Values from experiment

When Eu(NO3)3(H2O)6 (in sealed tube) is measured, the melting point is 85 °C.
When Al6Si2O13 (mullite) is measured, the melting point is 1880 °C.
When Dy(BrO3)3(H2O)9 (hexagonal, hydrate) is measured, the melting point is 78 °C.
Researchers measured CsBr2Cl (orthorhombic) and found that its melting point is 191 °C.
When NaBrO3 is measured, the melting point is 381 °C.
Researchers measured AuMg2 and found that its melting point is 795 °C.
Researchers measured ThC2 and found that its melting point is 2660 °C.
When Tl2FeCl5 is measured, the melting point is 290 °C.
When Ca3Al2O6 (incongruent, to CaO and liquid) is measured, the melting point is 1539 °C.
When Sm2Si2O7 is measured, the melting point is 1775 °C.
When AgBiSe2 is measured, the melting point is 762 °C.
When RbOH is measured, the melting point is 382 °C.
When Ag2S is measured, the melting point is 837 °C.
Researchers measured CdBi2S4 (incongruent) and found that its melting point is 843 °C.
When CsUCl4 is measured, the melting point is 602 °C.
When SnBr2 is measured, the melting point is 226 °C.
Researchers measured TaCr2 (incipient melting) and found that its melting point is 2015 °C.
Researchers measured MgWO4 (P2/c) and found that its melting point is 1358 °C.
Researchers measured PdSb2 (incongruent) and found that its melting point is 677 °C.
Researchers measured NiSi2 (Fm-3m, CaF2 type) and found that its melting point is 993 °C.
Researchers measured BaThO3 and found that its melting point is 2300 °C.
When MgO is measured, the melting point is 2832 °C.
When V is measured, the melting point is 1890 °C.
When EuCl3 (in nitrogen, closed tube) is measured, the melting point is 623 °C.
Researchers measured CsH2PO4 (I, zero-pressure intercept of fitted melting curve, sealed capsule) and found that its melting point is 345.7 °C.
When Pt0.826Rh0.174 (nominal Pt-10 wt% Rh) is measured, the melting point is 1853 °C.
Researchers measured Yb3Al5O12 and found that its melting point is 2000 °C.
When Ga2Br4 is measured, the melting point is 164.5 °C.
Researchers measured MgZn2 (congruent maximum at 15.7 wt% Mg) and found that its melting point is 590 °C.
Researchers measured U6Mn (incongruent, peritectic decomposition) and found that its melting point is 726 °C.
Researchers measured Na2SO4(H2O)10 (melts with decomposition) and found that its melting point is 32.4 °C.
When FeBr3(H2O)6 is measured, the melting point is 27 °C.